## Bi (4p1/2, for Bi)
Lab-measured results
core-level binding energy: 806 eV

## Li2Si2O5 (amorphous, Li 1s, un-nucleated glass, C 1s at 284.8 eV, for Li)
Lab-measured results
core-level binding energy: 55.11 eV

## Eu (3d5/2, scale normalized to Eu2O3 at 1136.3 eV, for Eu)
Lab-measured results
core-level binding energy: 1126.7 eV

## Re2O7 (4f7/2, for Re)
Lab-measured results
core-level binding energy: 46.7 eV

## RbCl (2s1/2, for Cl)
Lab-measured results
core-level binding energy: 269.8 eV

## Ba (O3, for Ba)
Lab-measured results
core-level binding energy: 15 eV

## In (4p, doublet unresolved, for In)
Lab-measured results
core-level binding energy: 73.5 eV

## TiN (N 1s, C 1s = 284.6 eV, in TiN+BN heated at 1000 °C, for N)
Lab-measured results
core-level binding energy: 397.7 eV